- Y3Fe62B14 (Im-3m, metastable phase): magnetic order (measured) ferromagnetic
- Mn0.9Mg0.1PS3: magnetic order (measured) antiferromagnetic
- Co2Ti1.25Al0.75 (Fm-3m, polycrystal, L21 Heusler): magnetic order (measured) ferromagnetic
- Fe3Al2Si3O12 (Ia-3d, almandine garnet): magnetic order (measured) antiferromagnetic
- PtMn (P4/mmm, L1_0, collinear C-type): magnetic order (measured) antiferromagnetic
- LaFeO3 (perovskite, type G order): magnetic order (measured) antiferromagnetic
- LaMnO3 (Pnma, orthorhombic perovskite, GdFeO3 type, A-type, slight spin canting with weak ferromagnetism): magnetic order (measured) antiferromagnetic
- NdRh2Si2 (4.2 K): magnetic order (measured) antiferromagnetic